Task: give the experimental result for LiInS2 (at 2300 nm, d33).
Answer: second-harmonic coefficient -16 pm/V

Q: What second-harmonic coefficient has been measured for NaNO2 (at 1064 nm, orthorhombic, d15)?
A: 0.074 pm/V.

Q: What second-harmonic coefficient has been measured for HgGa2S4 (tetragonal, d36, relative to quartz d11)?
A: 27 pm/V.

Q: What second-harmonic coefficient has been measured for LaBGeO5 (at 1064 nm, d22)?
A: 0.23 pm/V.